compound & method & band gap [eV] \\
\hline
Ti2O3 (semiconducting low-temperature phase) & experiment & 0.1 \\
CuInSe2 (electroreflectance, 77 K) & experiment & 1.0 \\
ZnGa2Te4 (tetragonal) & experiment & 1.2 \\
GaAs (direct, 300 K) & experiment & 1.4 \\
PbS (film, direct, polycrystalline film, 300 K) & experiment & 0.4 \\
AlP (indirect, 300 K) & experiment & 2.5 \\
C (diamond, 500 K) & experiment & 5.4 \\
Si (amorphous) & experiment & 1.8 \\
GaSb (F-43m, zinc blende) & experiment & 0.8 \\
NaI & experiment & 5.9 \\
Se (amorphous, mobility gap and density-of-states gap, approximate) & experiment & 2.1 \\
ZnS (F-43m, zincblende) & experiment & 3.6 \\
Ag2S & experiment & 1.1 \\
Sn17Zn7P22Br8 (clathrate-I, thermal gap from intrinsic conductivity, temperature-dependent conductivity) & experiment & 0.1 \\
GaSb (direct, Gamma point, 0 K) & experiment & 0.8 \\
Ag2Pb3Si2S8 (cubic, 298 K) & experiment & 1.9 \\
Si (amorphous, approximate value) & experiment & 1.6 \\
AlN (epitaxial, straight-line fit, optical absorption, 298 K) & experiment & 6.2 \\
WO3 (approximate) & experiment & 2.7 \\
Cd0.9Zn0.1Te (direct, 298 K) & experiment & 1.6 \\
InSb (zinc-blende, 298 K) & experiment & 0.2 \\
FeTe2 (thermal gap) & experiment & 0.9 \\
TiO2 (TiO2(B), n-type) & experiment & 3.0 \\
CuI (F-43m, zincblende) & experiment & 3.1 \\
ZnSe (from conductivity slope or optical absorption edge, not stated which, 298 K) & experiment & 2.6 \\
GaP (indirect, 300 K) & experiment & 2.3 \\
Cd0.95Mn0.05Se (approximate, n-type) & experiment & 1.9 \\
InN (direct, 300 K) & experiment & 0.7 \\
ZnFe2O4 & experiment & 1.9 \\
C (Fd-3m, film, diamond, CVD diamond coating) & experiment & 5.5 \\
GaN (F-43m, film, zincblende, photoreflectance, 10 K) & experiment & 3.3 \\
GaN (film, n-type, Si-doped, photoluminescence peak, 298 K) & experiment & 3.4 \\